Measured properties

- Fe3O4 (magnetite, printed as specific gravity): density (lab-measured) 5.2 g/cm³
- MgO (periclase, cubic): density (lab-measured) 3.58 g/cm³
- Pb2(SO4)(SeO4) (P2221, olsacherite, calculated from X-ray cell): density (lab-measured) 6.55 g/cm³
- MoNb15O40F (C2, X-ray density): density (lab-measured) 4.52 g/cm³